Experimental results

- GeS2: melting point (measured) 1123 K
- Fe (polycrystal, ingot iron, 99.9+% Fe): melting point (measured) 1808 K
- Tl: melting point (measured) 577.2 K
- BaCa(PO3)4 (P21/c, congruent): melting point (measured) 1153 K
- H2 (solid, deuterium isotope, D2): melting point (measured) 18.73 K
- O2 (gamma, triple point): melting point (measured) 54.361 K
- Al23O27N5 (Fd-3m, spinel): melting point (measured) 2323 K
- Mn2O7: melting point (measured) 279.05 K
- HgIn2Te4 (structure assignment uncertain): melting point (measured) 980 K
- Li4Zn(SO4)3 (non-cubic phase I): melting point (measured) 852 K
- KNCS (tetragonal): melting point (measured) 446.4 K
- KClO3: melting point (measured) 642 K
- PbFBr (P4/nmm, PbFCl type): melting point (measured) 834 K
- Gd2(MoO4)3 (orthorhombic): melting point (measured) 1438 K
- As4O6 (monoclinic): melting point (measured) 582 K
- NH4SO3F: melting point (measured) 518.15 K
- Sc: melting point (measured) 1812 K
- Sr0.7Ce0.7Nd0.7Ti2.5Al0.5O9 (perovskite): melting point (measured) 1646 K
- W2C: melting point (measured) 3068 K
- AgGaS2: melting point (measured) 1313 K
- NO (monoclinic): melting point (measured) 109.6 K
- H2 (solid, 99.79% parahydrogen, triple point): melting point (measured) 13.803 K
- BiFeO3 (incongruent, with decomposition): melting point (measured) 1193 K
- CuBr: melting point (measured) 761 K